As measured, Ba(OH)2 (298 K) is found to have a formation enthalpy of -946.4 kJ/mol.
ZrS2 (α, 298 K) was studied experimentally, and its formation enthalpy equals -577.39 kJ/mol.
CaC2 (tetragonal, 298 K) was studied experimentally, and its formation enthalpy equals -59.4 kJ/mol.
RhO (298 K) was studied experimentally, and its formation enthalpy equals -94.2 kJ/mol.
As measured, ZnSeO4(H2O) is found to have a formation enthalpy of -993 kJ/mol.
As measured, CuZn (β′, 298 K) is found to have a formation enthalpy of -23.45 kJ/mol.
As measured, SiC (α, 298 K) is found to have a formation enthalpy of -62.76 kJ/mol.
SeCl4 (polycrystal, 298.15 K) was studied experimentally, and its formation enthalpy equals -179 kJ/mol.
As measured, FeBr2 is found to have a formation enthalpy of -236 kJ/mol.
SiI4 (298 K) was studied experimentally, and its formation enthalpy equals -199.3 kJ/mol.
Li2O (298 K) was studied experimentally, and its formation enthalpy equals -592.6 kJ/mol.
KCN was studied experimentally, and its formation enthalpy equals -104.15 kJ/mol.